- Pd ((100) face, for CO): heat of adsorption (lab-measured) 1.69 eV
- Pd (for H2): heat of adsorption (lab-measured) 1.17 eV
- W ((110) face, low coverage, for K): heat of adsorption (lab-measured) 2.9 eV
- W ((110) face, single adatom binding energy, derived from desorption field relative to W adatom, for Au): heat of adsorption (lab-measured) 3.8 eV
- W (desorption activation energy, for Ba): heat of adsorption (lab-measured) 3.8 eV